Laboratory data

compound	Vickers hardness (measured) [kgf/mm²]
ZrN	2000
Mo0.9477Os0.0523 (411 K)	297